Researchers measured CdSe (hexagonal, 297 K) and found that its unit cell is a = 4.3 Å, c = 7.011 Å.
When PtAs2 (cP12) is measured, the unit cell is a = 5.97 Å.
When NaPb (I41/acd, NaPb type) is measured, the unit cell is a = 10.58 Å, c = 17.75 Å.
When Hg4GeS6 (low-temperature, monoclinic) is measured, the unit cell is c = 12.382 Å.
When La2SrCu2O6 (I4/mmm, powder) is measured, the unit cell is a = 3.865 Å, c = 19.941 Å.
Researchers measured KClO3 (monoclinic, room-temperature, 298 K) and found that its unit cell is a = 4.654 Å, b = 5.584 Å.
When ZnO (P63mc, powder, wurtzite, biosynthesised at pH 12, crystallite size about 15 nm) is measured, the unit cell is a = 3.25 Å, c = 5.206 Å.
Researchers measured RbErP2O7 (NaFeP2O7 (I) type) and found that its unit cell is a = 7.681 Å, b = 10.881 Å, c = 8.631 Å.